Measured properties

- La (α, dhcp, 298 K): resistivity (experimental) 61.5 μΩ cm